CsNdNb2O7 is a wide-gap material with a band gap of 3.64 eV. It takes approximately 3.9 eV to lift an electron across the band gap of strontium pyroniobate (Sr2Nb2O7).